For Zr3N4 (I-43d), the bandgap is 1.6 eV. Zr5Ge3 has no bandgap: it is a metal. Zirconium trisulfide (ZrS3) exhibits a bandgap of approximately 2.1 eV. What is the bandgap of Li2ZrTeO6? It is 4.06 eV.